Sc2S3 was studied experimentally, and its band gap equals 2.78 eV.

As measured, Ba2SnS5 (orthorhombic) is found to have a band gap of 2.38 eV.

As measured, SiC (α (mainly 6H), 298 K) is found to have a band gap of 2.86 eV.

ZnSe (cubic (-43m)) was studied experimentally, and its band gap equals 2.68 eV.

ZnTe (direct, 300 K) was studied experimentally, and its band gap equals 2.28 eV.

As measured, SnO2 is found to have a band gap of 3.54 eV.

ZrS2 (bulk) was studied experimentally, and its band gap equals 1.7 eV.

As measured, PbS (direct, 300 K) is found to have a band gap of 0.42 eV.